Values from experiment

In the laboratory, TaB2 shows a Vickers hardness of 25 GPa.

In the laboratory, LaB6 (polycrystal, load 0.294 and 0.49 N) shows a Vickers hardness of 22.5 GPa.

According to lab measurements, Mg0.78Al0.75B14 (ceramic, hot pressed, 1 kg load, 3.9 wt% spinel and 0.5 wt% Al present) has a Vickers hardness of 22.1 GPa.

According to lab measurements, Al2O3 (ceramic) has a Vickers hardness of 14 GPa.